Experimental results

| formula | density [g/cm³], lab-measured |
|---|---|
| Ca2(IO3)2(CrO4) (P21/c, dietzeite, calculated from measured cell) | 3.61 |
| SiC (ceramic, hot isostatically pressed, porosity below 1%) | 3.17 |
| ZnS (theoretical density) | 4.08 |
| Ga2O3 (β, monoclinic) | 5.95 |
| ZnTe (F-43m) | 5.638 |
| AlN (ceramic, substrate ceramic) | 3.25 |
| SbTa0.17Nb0.83O4 (stibiocolumbite, natural crystal, composition from analysis) | 5.98 |
| Yb2Si2O7 (keiviite, monoclinic) | 6.15 |
| Cs2LiYBr6 (Fm-3m, elpasolite, Ce-doped) | 4.15 |
| GeO2 (amorphous, 298 K) | 3.637 |
| NH4NiCl3(H2O)6 (monoclinic, 298 K) | 1.654 |
| CaTiO3 (perovskite, mineral specific gravity) | 4.1 |
| Ti2O3 (R-3c, corundum) | 4.49 |
| FeCl2(NH3)6 (cubic) | 1.428 |
| BN (hexagonal, X-ray density from cell dimensions) | 2.27 |
| Al2SiO4F1.8(OH)0.2 (topaz, natural, 18.50% F, 0.93% water) | 3.555 |
| Y1.8Zr0.1O2.9 (10 mol% ZrO2 in Y2O3) | 5.082 |
| BaMnSnS4 (orthorhombic, X-ray density) | 3.81 |
| Pb2Te3O8 (orthorhombic, calculated from X-ray cell) | 7.08 |
| Ca2B5SiO9(OH)5 (P21/c, howlite, calculated from X-ray cell) | 2.61 |
| SiC (F-43m, β, whiskers) | 3.2 |
| Na2HPO4(H2O)7 | 1.68 |
| Cd4SiS6 (monoclinic) | 4.41 |
| SrS2O3(H2O)5 (monoclinic) | 2.202 |